Experimental results

| formula | core-level binding energy [eV], lab-measured |
|---|---|
| SeO2 (Se 3p3/2, for Se) | 163.8 |
| Si (2s, for Si) | 150.3 |
| Ti3SiC2 (1s, for C) | 281 |
| Pr6O11 (3d3/2, relative to vacuum level, for Pr) | 962.3 |